formula, source, linear thermal expansion coefficient [10⁻⁶/K]
"Ca(PO3)2 (amorphous, melt-quenched glass, nominal batch composition, 323 to 393 K)", experimental, 10
"Cu (oxygen-free, 99.95% Cu, 298 to 373 K)", experimental, 17